Q: What unit cell has been measured for K3ZrF7 (Fm-3m, cubic)?
A: a = 8.95 Å.

Q: What unit cell has been measured for TlBa2CaCu2O7 (Tl-1212, self-flux grown, nominal oxygen content)?
A: a = 3.85 Å, c = 12.7 Å.